Pb3Zn3TeO6(VO4)2 (cheremnykhite, calculated from X-ray cell) was studied experimentally, and its density equals 6.44 g/cm³.